## Ca2LuF7 (I4/m, powder)
Measured results
unit cell: a = 8.663 Å, c = 16.525 Å

## Cd2P2O7
Measured results
unit cell: a = 6.858 Å, b = 6.672 Å, c = 6.623 Å

## Fe2N (orthorhombic)
Measured results
unit cell: a = 2.76 Å, b = 4.82 Å, c = 4.42 Å

## PbTiO3 (P4mm, tetragonal)
Measured results
unit cell: a = 3.897 Å, c = 4.144 Å

## Zn0.4SnMo6S8
Measured results
unit cell: a = 9.18 Å, c = 11.37 Å

## CaTiO3 (perovskite)
Measured results
unit cell: a = 5.367 Å, b = 5.444 Å, c = 7.644 Å

## OsSe2 (Pa-3, pyrite)
Measured results
unit cell: a = 5.945 Å

## CrSi2 (P6222, hexagonal CrSi2 type)
Measured results
unit cell: c = 6.342 Å

## B4C (rhombohedral, hexagonal axes)
Measured results
unit cell: a = 5.6 Å, c = 12.07 Å

## FeTa2O6 (P42/mnm, tapiolite (trirutile))
Measured results
unit cell: a = 4.754 Å, c = 9.228 Å

## Mg2Ce (Fd-3m, C15)
Measured results
unit cell: a = 8.72 Å

## Ir3Ga5 (P-4n2, 298 K)
Measured results
unit cell: a = 5.823 Å, c = 14.2 Å